Reported measurements

## ZrSiO4 (zircon, specific gravity)
Measured results
density: 4.7 g/cm³

## BeAl2O4 (chrysoberyl)
Measured results
density: 3.7 g/cm³

## MoSi2 (theoretical (full) density)
Measured results
density: 6.3 g/cm³

## Ca(IO3)2 (lautarite)
Measured results
density: 4.6 g/cm³